Values from experiment

composition	melting point (lab-measured) [°C]
ReF7 (boundary of solid and liquid vapour-pressure ranges)	48.3
MgTiO3	1690
GdTe (Fm-3m, NaCl type)	1870
Be (P63/mmc, hcp)	1278